- AlPO4 (berlinite, along c, 293 K): longitudinal speed of sound (measured) 5.732 km/s